Values from experiment

## FeSi2 (β, indirect, optical measurements, 77 K)
Experimental results
band gap: 0.86 eV